Measured properties

- Pb2(SO4)(SeO4) (olsacherite): unit cell (measured) a = 8.42 Å, b = 10.96 Å, c = 7 Å
- P14Pd72Zn14 (P4/mmm, powder, AsPd5Tl type): unit cell (measured) a = 3.861 Å, c = 6.727 Å
- CsNiBr3 (hexagonal, cell with c = 6.24 A): unit cell (measured) a = 7.5 Å
- P (black, orthorhombic): unit cell (measured) a = 3.314 Å, b = 10.478 Å, c = 4.376 Å
- La3Al (Pm-3m, Cu3Au type): unit cell (measured) a = 5.093 Å
- SiO2 (high cristobalite (cubic), high-temperature form): unit cell (measured) a = 7.138 Å
- LiRhTiO4 (Fd-3m, spinel): unit cell (measured) a = 8.36 Å
- K2HgNi(NO2)6 (J2_1 or related structure): unit cell (measured) a = 10.29 Å
- Cd2P6O17: unit cell (measured) a = 7.566 Å, b = 5.486 Å, c = 18.082 Å
- Bi3Fe5O12 (Ia-3d, film, garnet, grown by alternating ion-beam sputtering): unit cell (measured) a = 12.62 Å
- PdAl (hexagonal): unit cell (measured) a = 15.659 Å, c = 5.251 Å
- TlBr (Pm-3m, CsCl type): unit cell (measured) a = 3.99 Å